[experimental] SrFe12O19: magnetic order = ferrimagnetic